Values from experiment

[measured] Al2O3 (paired with activation energy 461 kJ/mol, for O): diffusion prefactor D0 = 2 cm²/s